As measured, Na is found to have a melting point of 373 K.

Zr (Im-3m, β (bcc)) was studied experimentally, and its melting point equals 2120 K.